Measured properties

composition & method & Debye temperature [K] \\
\hline
Al (elastic) & experiment & 403 \\
Ba8Cd7.6Ge38.4 & experiment & 200 \\
Mn (α, calorimetric, 298 K) & experiment & 363 \\
Rb (from Bloch-Grüneisen function, resistivity) & experiment & 65 \\
Co (from T^3 range at low temperature, calorimetric) & experiment & 445 \\
ZnS (F-43m, zincblende) & experiment & 315 \\
Ba8Ni3.1Si42.9 (type-I clathrate, calorimetric) & experiment & 424 \\
Fe & experiment & 478 \\